In the laboratory, CaH2 (Pnma, cotunnite, to hexagonal Ni2In structure) shows a transition pressure of 15 GPa.
In the laboratory, Ba (phases not named) shows a transition pressure of 5.5 GPa.
In the laboratory, HgSe (Fm-3m, NaCl, to Cmcm, on pressure increase, 298 K) shows a transition pressure of 25 GPa.
In the laboratory, GaPO4 (powder, I' (high-pressure, from low-cristobalite), to high-pressure phase II, no pressure medium) shows a transition pressure of 3.1 GPa.
In the laboratory, Sc (to Sc-II, 300 K) shows a transition pressure of 20 GPa.
According to lab measurements, Ba (to Ba-IV, 300 K) has a transition pressure of 13 GPa.
According to lab measurements, Pb (fcc, to hcp, first appearance on increasing pressure, nonhydrostatic, 298 K) has a transition pressure of 13 GPa.
According to lab measurements, Si (to Si-II, 300 K) has a transition pressure of 12 GPa.
In the laboratory, TlS (TlS III (distorted α-NaFeO2 type), to TlS IV, CsCl type, onset on compression, approximate) shows a transition pressure of 25 GPa.
In the laboratory, NaCl (Fm-3m, B1, to B2, 2000 K) shows a transition pressure of 20 GPa.
According to lab measurements, Na (tI19.3, to transparent insulating hP4 structure, approximate, 298 K) has a transition pressure of 200 GPa.
According to lab measurements, CsNO3 (I, to II, 454.5 K) has a transition pressure of 0.29 GPa.
In the laboratory, AgBr shows a transition pressure of 8.4 GPa.
In the laboratory, FeSiO3 (P21/c, polycrystal, clinoferrosilite P21/c, to C2/c structure, approximate, reversible) shows a transition pressure of 1.9 GPa.
In the laboratory, K (Fm-3m, fcc, to K-III (host-guest structure), 298 K) shows a transition pressure of 22 GPa.
In the laboratory, AgI (I, to III, 485.5 K) shows a transition pressure of 0.64 GPa.